Measured properties

## W (film, approximate value, for O2)
Measured results
heat of adsorption: 190 kcal/mol